Experimental results

(NPBr2)3 (Pnma, greatest principal value) | measured | refractive index 1.812
Na (at 589.3 nm) | measured | refractive index 0.04
Cs2Ca(VO3)4(H2O)5 (at 589 nm, orthorhombic, greatest principal value) | measured | refractive index 1.845
Hg(CN)2 (at 589 nm, in the basal plane, 298 K) | measured | refractive index 1.645
Ca2.88Na0.99K0.26Al6.81Si11.15O36(H2O)17.40 (levyne, along c) | measured | refractive index 1.494
Cs2SO4 (at 656 nm, middle principal value) | measured | refractive index 1.5619
Na8(AlSiO4)6Cl2 (at 589 nm, sodalite, mineral) | measured | refractive index 1.48
C (diamond, at 3 GHz, 295 K) | measured | refractive index 2.38
NaMnSi2O6 (C2/c, at 589 nm, namansilite (pyroxene), natural mineral, middle principal value) | measured | refractive index 1.795
Si (at 532 nm) | measured | refractive index 4.142
NH4NO3 (at 589 nm, orthorhombic, least principal value) | measured | refractive index 1.413
Be3Al2Si6O18 (at 589 nm, beryl, mean of highest and lowest indices) | measured | refractive index 1.58
K2Mg(SO4)2(H2O)4 (C2/m, at 589 nm, leonite, greatest principal value) | measured | refractive index 1.487
Al2(PO4)(OH)3 (at 589 nm, augelite, middle principal value) | measured | refractive index 1.576
SrAl12O19 (approximate, 1.5% Nd-doped laser crystal) | measured | refractive index 1.7
Al2SiO4F2 (at 589 nm, topaz, colourless gem, greatest principal value) | measured | refractive index 1.62